Cs4GeP4S12 (monoclinic) was studied experimentally, and its monoclinic angle β equals 102.01 °. NaMnSO4F (monoclinic, I2/c cell setting) was studied experimentally, and its monoclinic angle β equals 105.06 °. ZrO2 (monoclinic) was studied experimentally, and its monoclinic angle β equals 98.9 °. As measured, PbCrO4 (crocoite) is found to have a monoclinic angle β of 102.55 °. ZrO2 (monoclinic, acute-angle setting, 1229 K) was studied experimentally, and its monoclinic angle β equals 81.217 °. TbP5O14 (monoclinic I) was studied experimentally, and its monoclinic angle β equals 90.52 °. NbS2Br2 (monoclinic) was studied experimentally, and its monoclinic angle β equals 110.54 °. As measured, SrGa2Ge2O8 (powder, paracelsian type) is found to have a monoclinic angle β of 90.43 °. As measured, CaAl2Si6O16(H2O)4 (yugawaralite) is found to have a monoclinic angle β of 111.5 °. Co2P4O12 (cyclotetraphosphate, monoclinic C2/c) was studied experimentally, and its monoclinic angle β equals 118.68 °. As measured, CaNiSi2O6 (clinopyroxene) is found to have a monoclinic angle β of 105.87 °. As measured, Ca(UO2)3(CO3)2O2(H2O)6 (fontanite, monoclinic P21/n cell) is found to have a monoclinic angle β of 90.064 °. GdO(OH) (monoclinic) was studied experimentally, and its monoclinic angle β equals 108.9 °. Ni49.4Mn26.2Ga20.7Cu3.7 (polycrystal, 7M martensite, monoclinic, as-prepared microwire, 298 K) was studied experimentally, and its monoclinic angle β equals 93.3 °. Zn(NH3)2(NH2)Br (P21/n setting, 100 K) was studied experimentally, and its monoclinic angle β equals 93.475 °. As measured, Hg3ClO (poyarkovite) is found to have a monoclinic angle β of 112.4 °. P4S9 (monoclinic, P21/n setting) was studied experimentally, and its monoclinic angle β equals 104.94 °. Sc2Ho3S7 (monoclinic Y5S7 type) was studied experimentally, and its monoclinic angle β equals 104.7 °. Mg2(CO3)(HBO3)(H2O)5 (canavesite) was studied experimentally, and its monoclinic angle β equals 114.91 °. As measured, Tb4(SiS4)3 (monoclinic) is found to have a monoclinic angle β of 102.76 °. As measured, NiSe1.30 (powder, monoclinic, distorted NiAs type, 293 K) is found to have a monoclinic angle β of 90.78 °. H2SO4(H2O) was studied experimentally, and its monoclinic angle β equals 105.8 °. NaCaAlF6(H2O) (pachnolite) was studied experimentally, and its monoclinic angle β equals 90.36 °. Pb3(AsO4)2 was studied experimentally, and its monoclinic angle β equals 112.35 °.